Nb3Sn0.8Sb0.2 (Pm-3n, Cr3Si type) by measurement -> superconducting temperature 18 K
ErBa2Cu3O7 (ceramic, unirradiated) by measurement -> superconducting temperature 92.6 K
YBa2Cu3O6.35 (orthorhombic) by measurement -> superconducting temperature 18 K
YBa2(Cu0.92Fe0.08)3O7 (zero resistance, slowly cooled in air, oxygen content nominal (7-y, y not stated)) by measurement -> superconducting temperature 34 K
B0.0053C0.9947 (film, diamond, resistive onset, boron-doped 0.53%, (111)-oriented) by measurement -> superconducting temperature 7.4 K
ZrRuP (hexagonal) by measurement -> superconducting temperature 13 K
SrC6 by measurement -> superconducting temperature 1.65 K
Y0.28Nd0.16Sm0.18Eu0.18Gd0.20Ba2Cu3O7 (polycrystal, oxygen content 7-delta) by measurement -> superconducting temperature 93 K
Be (mean over fixed-point devices) by measurement -> superconducting temperature 0.0227 K
YBa2(Cu0.98Zn0.02)3O7 (transition midpoint) by measurement -> superconducting temperature 67 K
C2Li (metastable phase from high-pressure synthesis) by measurement -> superconducting temperature 1.9 K
Sr2VFeAsO3 by measurement -> superconducting temperature 24 K